Laboratory data

composition	unit cell (measured)
GdBa2Cu3O7 (orthorhombic 123)	a = 3.845 Å
Si (Fd-3m, A4)	a = 5.435 Å
Ca (γ, cI2, phase stable above 737 C)	a = 4.48 Å
LuN (Fm-3m, B1)	a = 4.74 Å
Si3N4 (P63, β, along a)	a = 7.595 Å
SmFeAsO0.8F0.2 (P4/nmm, ZrCuSiAs type)	a = 3.934 Å, c = 8.468 Å
V0.265Fe0.44Si0.295 (D phase, tetragonal)	a = 8.833 Å, c = 8.646 Å
W5Si3 (tetragonal)	a = 9.605 Å, c = 4.964 Å
Cu1.75S (anilite)	a = 7.89 Å, b = 7.84 Å, c = 11.01 Å
Sr6Ta2O11 (face-centred cubic)	a = 8.34 Å
KCu3OCl(SO4)2 (kamchatkite)	a = 9.741 Å, b = 12.858 Å, c = 7.001 Å
AgI (Im-3m, powder, alpha, bcc, 453 K)	a = 5.062 Å
NaVPO4F (I4/mmm)	c = 10.72 Å
CaZn2(PO4)2(H2O)2 (scholzite)	a = 17.149 Å, b = 22.236 Å, c = 6.667 Å
FeVO4 (orthorhombic high-pressure form, high-pressure form synthesised at 60000 at, 750 C)	a = 4.491 Å, b = 4.9 Å, c = 5.53 Å
BaTi0.88Pt0.12O3 (P63/mmc, hexagonal)	a = 5.723 Å, c = 14.023 Å
GdBa2Cu3O7 (nominal O7)	a = 3.854 Å
Na4Mn4Ti5O18 (orthorhombic)	a = 9.268 Å, b = 26.601 Å, c = 2.888 Å
LaAgMg (P-62m, ZrNiAl type)	c = 4.37 Å
FeTe2 (Pa-3, pyrite, synthesized under high pressure)	a = 6.294 Å
CsCuCl3	a = 7.19 Å, c = 18.01 Å
Ta3Sn (Pm-3n, A15)	a = 5.28 Å
Li2O (CaF2 type)	a = 4.628 Å
PrPdSn (TiNiSi type)	a = 7.475 Å, b = 4.68 Å, c = 7.979 Å